Values from experiment

composition	unit cell (experimental)
Na0.75Fe0.75Ti1.25O4	a = 9.255 Å, b = 2.97 Å, c = 11.342 Å